As measured, GdMn2 is found to have a saturation moment per atom of 0.933 μB. Co (P63/mmc, hcp α, low-temperature saturation) was studied experimentally, and its saturation moment per atom equals 1.715 μB. As measured, Pt3Fe (disordered, disordered by plastic deformation, 24.9 at.% Fe) is found to have a saturation moment per atom of 1 μB. DyOs2 was studied experimentally, and its saturation moment per atom equals 2.24 μB. Co2FeGe (at 4.2 or 5 K) was studied experimentally, and its saturation moment per atom equals 1.39 μB. As measured, Fe0.919Os0.081 (extrapolated to 0 K) is found to have a saturation moment per atom of 1.97 μB. MnSi1.7 (higher manganese silicide, weak itinerant magnet) was studied experimentally, and its saturation moment per atom equals 0.00444 μB. As measured, CeCo4B (P6/mmm, CeCo4B type) is found to have a saturation moment per atom of 0.183 μB.